Reported measurements

Experiments find that SrTiO3 has a band gap of 3.22 eV.

Experiments find that SiC (2H, indirect) has a band gap of 3.3 eV.

Experiments find that ZnTe (F-43m, zincblende) has a band gap of 2.39 eV.

Experiments find that As2S3 (orpiment) has a band gap of 2.7 eV.

Experiments find that TiO2 (approximate value) has a band gap of 3.11 eV.

Experiment gives Li2MnSnSe4 (orthorhombic) a band gap of 2.03 eV.

Experiments find that Li2ZnSiS4 (orthorhombic) has a band gap of 3.9 eV.

Experiments find that GaAs (F-43m, zincblende, 300 K) has a band gap of 1.4 eV.

Experiment gives Mg0.62Zn0.38O (cubic) a band gap of 5.4 eV.

Experiment gives NaBr a band gap of 7.7 eV.

Experiment gives ZnO (P63mc, film, wurtzite, direct, critical-point energy, film on Ag, spectroscopic ellipsometry) a band gap of 3.36 eV.

Experiments find that C (diamond, 500 K) has a band gap of 5.42 eV.

Experiment gives PbSe (195 K) a band gap of 0.22 eV.

Experiments find that BN (hexagonal, quasi-direct) has a band gap of 5.96 eV.

Experiments find that ZnTe (direct, 300 K) has a band gap of 2.3 eV.

Experiments find that As2S3 (monoclinic) has a band gap of 2.5 eV.